formula, source, defect level below the conduction band [meV]
"GaP (isoelectronic electron trap, P site, approximate, for N)", lab-measured, 8
"Al0.85Ga0.15As (donor, approximate, from donor-acceptor pair band, for Si, 4.2 K)", lab-measured, 65
"Ga2O3 (C2/m, β, donor, Ga site, for Ge)", lab-measured, 30
Si (for Se), lab-measured, 300
"AlN (donor ionization energy, for Si)", lab-measured, 250
"Al0.5Ga0.5As (film, deeper oxygen-related electron trap, acceptor-like, apparent emission activation energy, for O)", lab-measured, 640
"SiC (P63mc, 6H, donor, C site, hexagonal site, for N)", lab-measured, 83
"Al0.8Ga0.2As (donor, lowest reported value, for Si)", lab-measured, 52
"Si (donor, substitutional, ground state, for P)", lab-measured, 46
"Ge (neutral donor, ionization energy, for P)", lab-measured, 13
"Si (donor, 1s(A1) ground state, for As)", lab-measured, 54
"SiC (P63mc, 4H, donor, shallower level, assigned to hexagonal site, for S)", lab-measured, 275
"Si (donor, +/0, substitutional, for Sb)", lab-measured, 43
"ZnSe (shallow donor, Se site, for Cl)", lab-measured, 26
"SiC (P63mc, 6H, donor, one of two levels, for P)", lab-measured, 85
"C (Fd-3m, diamond, donor, for P)", lab-measured, 600
"SnO2 (donor, singly ionized state, for O vacancy)", lab-measured, 30
"SiC (4H, donor, hexagonal site, for P, 300 K)", lab-measured, 53
"InSb (donor, for Te)", lab-measured, 0.6
"GaP (donor, optical ionization energy, from 1s-2p(+/-) transition plus fitted 2p(+/-) binding energy, for Si)", lab-measured, 88
Si (for Li), lab-measured, 31
"TiO2 (shallow donor, for H)", lab-measured, 20
"GaN (donor, for O)", lab-measured, 33
"GaP (electron trap, nearest-neighbour associate, derived from exciton localisation energy, for Zn(Ga)-O(P) associate)", lab-measured, 296
"SiC (donor, for N)", lab-measured, 118
"SiC (cubic, donor, isolated N on C site, for N)", lab-measured, 54
"GaAs (film, donor, n-type epitaxial layer, Sn 5x10^15 cm-3, about 5% compensation, thermal activation energy, for Sn, 6 to 11 K)", lab-measured, 5.8
"Si (double donor, singly ionised state D+ (+/++), substitutional, for Se)", lab-measured, 589
"Ge (single donor, for Li, 4 K)", lab-measured, 10
"PbTe (deep donor, approximate, for V)", lab-measured, 20
"GaP (isoelectronic electron trap on P site, approximate, for N)", lab-measured, 10
"ZnO (donor, hydrogen on oxygen site, for H)", lab-measured, 47